According to lab measurements, In0.53Ga0.47As (lattice-matched to InP, with In0.52Al0.48As, In0.52Al0.48As's edge is higher) has a size of the conduction band offset of 0.53 eV.
According to lab measurements, Al2O3 (film, approximate, GaN pretreated in Ar, annealed at 400 C, 1 V forward bias, with GaN, Al2O3's edge is higher) has a size of the conduction band offset of 2.5 eV.
According to lab measurements, Sm2O3 (film, with Si) has a size of the conduction band offset of 1.6 eV.
According to lab measurements, Cu2ZnSnS4 (spike type, approximate, with CdS, CdS's edge is higher) has a size of the conduction band offset of 0.1 eV.